When Y5S7 is measured, the density is 4.18 g/cm³.

Researchers measured Fe2Al5 (orthorhombic) and found that its density is 4.11 g/cm³.

Researchers measured CrSBr (Pmmn, X-ray density, 100 K) and found that its density is 4.148 g/cm³.

Researchers measured CaSiO3 (β (wollastonite)) and found that its density is 2.92 g/cm³.